Values from experiment

| formula | density [g/cm³], measured |
|---|---|
| BaCe(CO3)2F (huanghoite, natural mineral, mixed rare earths) | 4.5 |
| CaTiSiO5 (titanite) | 3.5 |